Values from experiment

Experiment gives CeFeGe3 (I4mm, BaNiSn3 type) a unit cell of a = 4.332 Å.

Experiment gives Rh (polycrystal, 298 K) a unit cell of a = 3.804 Å.

Experiment gives Bi0.022WO3 (powder, hexagonal tungsten bronze, nominal Bi content 0.2, actual from XPS) a unit cell of a = 7.4 Å, c = 7.6 Å.

Experiments find that AuSn (hP4) has a unit cell of a = 4.32 Å.

Experiment gives (NH4)9H(P3O10)2(H2O)2 a unit cell of a = 22.71 Å, b = 6.98 Å, c = 18.86 Å.

Experiment gives PbBi6Te10 (trigonal) a unit cell of a = 4.406 Å, c = 102.54 Å.

Experiments find that CaAl2Si3O10(H2O)3 (scolecite, monoclinic) has a unit cell of a = 9.848 Å, c = 6.522 Å.

Experiment gives Zn2Li2P6O18(H2O)10 a unit cell of a = 7.16 Å, b = 9.741 Å, c = 9.928 Å.